Values from experiment

[lab-measured] Cs2ZnBr4 (orthorhombic, shortest of three Zn-Br distances, for Zn-Br): bond length = 2.377 Å
[lab-measured] ZrSe2 (CdI2 type, for Zr-Se): bond length = 2.67 Å
[lab-measured] Mg6MnO8 (Fm-3m, for Mn-O): bond length = 1.928 Å
[lab-measured] Se (orthorhombic (Se7 rings), average, for Se-Se): bond length = 2.36 Å
[lab-measured] CaO (Fm-3m, rock-salt, for Ca-O): bond length = 2.41 Å
[lab-measured] K1.75Pt(CN)4(H2O)1.5 (P-1, zigzag Pt chain, for Pt-Pt): bond length = 2.96 Å
[lab-measured] Ta3SeI7 (P63mc, within Ta3 cluster, for Ta-Ta): bond length = 2.957 Å
[lab-measured] V8O15 (P-1, Magnéli phase, triclinic, V4-V6 sites, in chain, metallic phase, for V-V, 298 K): bond length = 2.86 Å